Measurements on Mn1.8Fe0.2Sb (for Fe, 80 K) yield a hyperfine field of 57.3 kOe.
Measurements on Rh2CoSn (Sn site, for Sn, 77 K) yield a hyperfine field of 51 kOe.
By experiment, one obtains for Fe0.7Mn0.3 (γ, fcc, disordered alloy, extrapolated to 0 K, for Fe, 0 K) a hyperfine field of 40 kOe.
By experiment, one obtains for Rh2MnSn (Fm-3m, L2_1 Heusler, Sn site, for Sn) a hyperfine field of 26 kOe.
By experiment, one obtains for MnB (higher-frequency line of two, for B, 300 K) a hyperfine field of 23.7 kOe.
Measurements on FeTiO3 (R-3, ilmenite, Fe2+, for Fe, 5 K) yield a hyperfine field of 43 kOe.
By experiment, one obtains for Ba2FeMoO6 (polycrystal, cubic double perovskite, mis-site Fe on Mo site, annealed 1300 C, for Fe, 10 K) a hyperfine field of 520 kOe.
Measurements on Sm3Fe5O12 (Ia-3d, garnet, for Sm, 20 K) yield a hyperfine field of 3080 kOe.